Measured properties

In (solid, near melting point) was studied experimentally, and its thermal conductivity equals 0.729 W/(cm K).
As measured, Mg (high-purity, 100 K) is found to have a thermal conductivity of 1.69 W/(cm K).
As measured, W (300 K) is found to have a thermal conductivity of 1.78 W/(cm K).
Al2O3 (R-3c, corundum, along 36 degrees to c, 80 K) was studied experimentally, and its thermal conductivity equals 8.5 W/(cm K).